According to lab measurements, Ti2O3 (R-3c, corundum, shortest Ti-Ti pair, across shared octahedral face, for Ti-Ti, along c, 296 K) has a bond length of 2.6 Å.

In the laboratory, Ga2SnTa5 (I4/mcm, W5Si3 type, for Ga-Ga) shows a bond length of 2.6 Å.

In the laboratory, Tm (P63/mmc, hcp, for Tm-Tm) shows a bond length of 3.5 Å.

According to lab measurements, NdCoO3 (perovskite, for Co-O) has a bond length of 1.9 Å.

In the laboratory, Tl2Ba2CaCu2O8 (2212, in-plane, to O1 site, for Cu-O, 160 K) shows a bond length of 1.9 Å.

According to lab measurements, LaOCl (P4/nmm, PbFCl type, one halogen in next layer, for La-Cl) has a bond length of 3.1 Å.

According to lab measurements, K7Ta(SO4)6 (R-3, for Ta-O) has a bond length of 2 Å.

According to lab measurements, RhTe2 (CdX2 type, for Rh-Te) has a bond length of 2.6 Å.

According to lab measurements, UB12 (Fm-3m, powder, UB12 type, for U-B) has a bond length of 2.8 Å.

According to lab measurements, Th (fcc, atomic spacing along slip direction, for Th-Th) has a bond length of 3.6 Å.

In the laboratory, RuBr3 (for Ru-Br) shows a bond length of 2.5 Å.

According to lab measurements, Na6B18Se17 (C2/c, average, for B-B, 293 K) has a bond length of 1.8 Å.

According to lab measurements, MnMoO4 (shortest of several Mn-O distances, for Mn-O) has a bond length of 2.1 Å.

In the laboratory, Kr (Fm-3m, fcc, for Kr-Kr) shows a bond length of 4 Å.

According to lab measurements, Ni2SiO4 (Fd-3m, spinel (γ), for Ni-O) has a bond length of 2.1 Å.

In the laboratory, SmF3 (Pnma, YF3 type, average over 9 neighbours, for Sm-F) shows a bond length of 2.4 Å.

According to lab measurements, ZrTe3 (P21/m, ZrSe3 type, variant B, chalcogen-chalcogen pair, for Te-Te) has a bond length of 2.8 Å.

In the laboratory, La0.6Ca0.4MnO3 (La-O2 bond, for La-O) shows a bond length of 2.5 Å.

In the laboratory, CaMgSi2O6 (diopside, average over polyhedron, for Ca-O) shows a bond length of 2.5 Å.

In the laboratory, GeS2 (Fdd2, orthorhombic, for Ge-S) shows a bond length of 2.2 Å.

In the laboratory, Fe2SiO4 (Pnma, olivine (fayalite), T site, polyhedron mean, for Si-O) shows a bond length of 1.6 Å.

According to lab measurements, Fe5(PO3OH)2(PO4)2(H2O)4 (hureaulite, mean over P(2)O4 tetrahedron, for P-O) has a bond length of 1.5 Å.

According to lab measurements, P (Hittorf's violet, monoclinic, approximate average over similar bonds, for P-P) has a bond length of 2.2 Å.

According to lab measurements, Zr(IO3)4 (P4/n, mean of 8 Zr-O distances, for Zr-O) has a bond length of 2.2 Å.